Values from experiment

[lab-measured] Na2MoCl6 (298 K): formation enthalpy = -1376 kJ/mol
[lab-measured] NaCN (cubic, 298 K): formation enthalpy = -90 kJ/mol
[lab-measured] CaF2 (fluorite, 298 K): formation enthalpy = -1226.4 kJ/mol
[lab-measured] Na2PtCl6(H2O)6 (298 K): formation enthalpy = -2918 kJ/mol
[lab-measured] Li2SO4 (monoclinic): formation enthalpy = -1436 kJ/mol
[lab-measured] Mn3O4 (298 K): formation enthalpy = -1386 kJ/mol
[lab-measured] K2Al2Si6O16 (sanidine, 298 K): formation enthalpy = -7903.2 kJ/mol
[lab-measured] B2O3 (amorphous, 298 K): formation enthalpy = -1252.2 kJ/mol
[lab-measured] Mn2TiO4 (tetragonal, 298 K): formation enthalpy = -1750 kJ/mol
[lab-measured] RbCl (Fm-3m, NaCl type): formation enthalpy = -435 kJ/mol
[lab-measured] NbBr5 (298 K): formation enthalpy = -555.8 kJ/mol
[lab-measured] Dy2O3 (C-type): formation enthalpy = -1869 kJ/mol